- ZrB (given as specific gravity): density (measured) 6.7 g/cm³